{"formula": "Fe0.745Mn0.255 (polycrystal, for Fe, 1263 to 1573 K)", "source": "measured", "activation energy of diffusion [kcal/mol]": 66.3}
{"formula": "W (0.13 at% Fe, for Fe, 2200 to 2800 K)", "source": "measured", "activation energy of diffusion [kcal/mol]": 140}